{"formula": "CaSO4(H2O)2 (gypsum, approximate)", "source": "experimental", "monoclinic angle β [°]": 127}
{"formula": "SiSn2S4 (monoclinic)", "source": "experimental", "monoclinic angle β [°]": 116.84}
{"formula": "Li2FeSiO4 (powder, discharged phase after electrochemical cycling, cation-disordered, nominal composition)", "source": "experimental", "monoclinic angle β [°]": 98.01}
{"formula": "Na0.2002Ca0.7998Mg0.4270Fe0.5730Si2O6 (pyroxene, synthetic)", "source": "experimental", "monoclinic angle β [°]": 105.82}
{"formula": "S (S6·S10 (monoclinic))", "source": "experimental", "monoclinic angle β [°]": 105.11}
{"formula": "CdSO3", "source": "experimental", "monoclinic angle β [°]": 100}
{"formula": "Nd(IO3)3(H2O)", "source": "experimental", "monoclinic angle β [°]": 113.11}
{"formula": "KInS2 (KInS2-I, TlGaSe2 type)", "source": "experimental", "monoclinic angle β [°]": 100.55}
{"formula": "VO2 (M1, 298 K)", "source": "experimental", "monoclinic angle β [°]": 122.6}
{"formula": "Tl4SnSe4 (monoclinic)", "source": "experimental", "monoclinic angle β [°]": 102.39}
{"formula": "Fe7O9 (298 K)", "source": "experimental", "monoclinic angle β [°]": 101.69}
{"formula": "GdIr3B2 (ErIr3B2 type)", "source": "experimental", "monoclinic angle β [°]": 91}
{"formula": "Nd7O6(BO3)(PO4)2 (monoclinic)", "source": "experimental", "monoclinic angle β [°]": 97.19}
{"formula": "(NH4)2Se(SO3)2", "source": "experimental", "monoclinic angle β [°]": 102}
{"formula": "BiVO4", "source": "experimental", "monoclinic angle β [°]": 90.38}
{"formula": "NaSi7O13(OH)3(H2O)3 (magadiite, natural, monoclinic indexing)", "source": "experimental", "monoclinic angle β [°]": 95.1}
{"formula": "Ca4Al4Si4O6(OH)24(H2O)3 (vertumnite, 2M polytype)", "source": "experimental", "monoclinic angle β [°]": 119.72}
{"formula": "CaMn(SiO3)2 (johannsenite, diopside type, monoclinic)", "source": "experimental", "monoclinic angle β [°]": 105}
{"formula": "Ca0.92Na0.04Y0.02Ti0.66Al0.29Fe0.02Mg0.02SiO5 (titanite, natural, annealed at 1000 C, 298 K)", "source": "experimental", "monoclinic angle β [°]": 113.94}
{"formula": "Zr(PO3)4 (monoclinic Cc)", "source": "experimental", "monoclinic angle β [°]": 90.04}
{"formula": "(NH4)6Tb4(SO4)9(H2O)2", "source": "experimental", "monoclinic angle β [°]": 95.33}
{"formula": "NH4AlSi3O8(H2O)0.5 (buddingtonite)", "source": "experimental", "monoclinic angle β [°]": 112.7}
{"formula": "SrMgUO2(CO3)3(H2O)12 (strontium swartzite)", "source": "experimental", "monoclinic angle β [°]": 99.48}
{"formula": "TiS3 (ZrSe3 type, variant B)", "source": "experimental", "monoclinic angle β [°]": 97.32}